As measured, Ca3Al2Si3O12 (at 589 nm, grossular garnet) is found to have a refractive index of 1.7. As measured, Ca3Al2Si3O12 (Ia-3d, at 589 nm, grossular garnet, green natural gem (tsavolite)) is found to have a refractive index of 1.7. ZnK2(SO4)2(H2O)6 (at 589 nm, greatest principal value, 298 K) was studied experimentally, and its refractive index equals 1.5. NaAlSi3O8 (at 589 nm, feldspar, least principal value) was studied experimentally, and its refractive index equals 1.5.